As measured, Pr2Si2O7 (RE Di A, mean over first 9-coordinated Pr site, for Pr-O) is found to have a bond length of 2.58 Å.
As measured, NaMnF4 (long equatorial bond, Jahn-Teller elongated, for Mn-F, 70 K) is found to have a bond length of 2.179 Å.
SbOF (Pnma, L-SbOF, for Sb-O) was studied experimentally, and its bond length equals 1.991 Å.
As2Se3 (amorphous, first maximum, mean distance, for As-Se) was studied experimentally, and its bond length equals 2.43 Å.
FeCl2 (mean octahedral M-X distance, for Fe-Cl) was studied experimentally, and its bond length equals 2.497 Å.
As measured, Na3BN2 (P21/c, mean over coordination shell, for B-N) is found to have a bond length of 1.34 Å.
As measured, BaRuO3 (4H, between face-sharing octahedra, for Ru-Ru) is found to have a bond length of 2.55 Å.
As measured, Rb4Cu5Cl9 (shortest Cu-Cl bond, for Cu-Cl) is found to have a bond length of 2.196 Å.